Measured properties

- Ga (three times linear coefficient): volume thermal expansion coefficient (lab-measured) 55 10⁻⁶/K